Reported measurements

compound, source, unit cell
"FeS2 (Pa-3, pyrite)", experimental, a = 5.41 Å
(NH4)2BaFe(NO2)6 (J2_1 or related), experimental, a = 10.5 Å
"Ag7GeSe5I (cubic, 475 K)", experimental, a = 11.063 Å
GaSb (cubic), experimental, a = 6.13 Å
"Ni3Sn4 (powder, Ni3Sn4 type)", experimental, c = 5.21 Å
Fe5GeTe2 (hexagonal), experimental, "a = 4.032 Å, c = 29.06 Å"
Li2NH4(PO3)3, experimental, "a = 12.199 Å, b = 13.047 Å, c = 10.537 Å"
"Co2MnAl (B2/L2_1, partly disordered)", experimental, a = 5.756 Å